Laboratory data

GdNi1.05Al0.95 (P-62m, Fe2P type) by measurement -> Curie temperature 61 K